Laboratory data

formula	hyperfine field (measured) [T]
FeOOH (feroxyhite (δ), for Fe, 77 K)	53
Fe7Se8 (A2 site, for Fe, 298 K)	29
Fe (dilute impurity in iron host, for As)	34
Gd2Co14B (4e site, for Co, 4.2 K)	9.9
Fe0.95Ni0.05 (for Ni, 4.2 K)	23
Mn0.9Fe0.1Te2 (Pa-3, powder, pyrite, for Fe, 75 K)	4.6
Nd2Fe11.96Si2.04B (16k2 site, for Fe, 85 K)	26
YBa2Cu3O6 (Cu(2) site, antiferromagnetic state, for Cu)	8
Fe (regular substitutional site, for Fe)	34
Ta0.8Fe0.2S3 (monoclinic, chain II site, field-induced, in 2.0 T applied field, for Fe, 4.2 K)	0.55
Fe3Si (mean over Fe sites, for Fe, 0 K)	25
Y0.9995Gd0.0005Ba2(Cu0.99Fe0.01)3O6.02 (powder, species C, Fe3+ at Cu(2) site, first of two split components, for Fe, 4.2 K)	50
CeCo3.8Fe0.2B (6i site, first of two environments, for Co, 4.2 K)	3.4
TbCo2Fe2B (6i1 site, for Fe, 85 K)	18
Sr0.7Nd0.3Fe10.7Co0.3O19 (P63/mmc, powder, magnetoplumbite, 2a site, nominal Fe-deficient composition, for Fe, 298 K)	52
Y3Fe5O12 (amorphous, average of distribution, for Fe, 4.2 K)	45